Q: What linear thermal expansion coefficient has been measured for Ni (800 K)?
A: 16.8 10⁻⁶/K.

Task: give the experimental result for V (bcc, 298 to 773 K).
Answer: linear thermal expansion coefficient 9.69 10⁻⁶/K